Values from experiment

composition & method & core-level binding energy [eV] \\
\hline
Pb(OH)2 (4f, for Pb) & experiment & 138.4 \\
SiO2 (amorphous, film, 2p, thick bulk-like oxide on Si, for Si) & experiment & 104 \\
WO3 (film, 4d3/2, for W) & experiment & 259.5 \\
V (3s, relative to Fermi level, for V) & experiment & 66.3 \\
Se (Se 3p3/2, for Se) & experiment & 161.6 \\
Mg3Nd2(NO3)12(H2O)24 (3d3/2, relative to vacuum level, for Nd) & experiment & 1011.3 \\
NaBaBi2(PO4)3 (I-43d, powder, eulytite, 3d5/2, 0.05 Sm3+ doped, C 1s reference, for Ba) & experiment & 779.91 \\
CdO (3d5/2, for Cd) & experiment & 405.2 \\
Te (3d5/2, approximate, referenced to C 1s = 284.6 eV, for Te) & experiment & 572.6 \\
MoS2 (powder, 2s, poorly crystalline powder, for S) & experiment & 226.6 \\
FeP3 (2p3/2, for P) & experiment & 129.6 \\
SnBr2 (Sn 4d, referenced to Au 4f5/2 at 87.0 eV, for Sn) & experiment & 26 \\